{"formula": "Fe (298 K)", "source": "lab-measured", "standard entropy [cal/(mol K)]": 6.7}
{"formula": "Ti2O3 (298 K)", "source": "lab-measured", "standard entropy [cal/(mol K)]": 18.83}